Laboratory data

| formula | density [g/cm³], measured |
|---|---|
| Pb2SiO4 (monoclinic, 298 K) | 7.6 |
| LiAlSi3O8 (Li-felspar (tetragonal), composition close to LiAlSi3O8, made from albite and LiCl) | 2.405 |
| MnSe (288 K) | 5.55 |
| BN (F-43m, ceramic, zincblende, technical-grade ceramic, approximate guide value) | 3.4 |
| Te (hexagonal A8) | 6.24 |
| Fe3(AsO4)2(H2O)8 (symplesite) | 2.957 |
| HfSiO4 (I41/amd, zircon type (hafnon), synthetic) | 6.97 |
| CoO (Fm-3m, CoO(I), NaCl structure) | 6.4 |
| HgTe (coloradoite) | 8.09 |
| C (polycrystal, graphite, pyrolytic graphite, given as specific gravity, 298 K) | 2.21 |
| KCl (cubic) | 1.99 |
| Ca5Si6O16(OH)2 (Fdd2, 9 Å tobermorite (riversideite), MDO1, orthorhombic) | 2.865 |